{"formula": "BaSO4 (barite, along principal axis 3)", "source": "measured", "static permittivity": 7.6}
{"formula": "Pb0.93La0.07(Zr0.65Ti0.35)0.9825O3 (ceramic, dense reference sample)", "source": "measured", "static permittivity": 1986}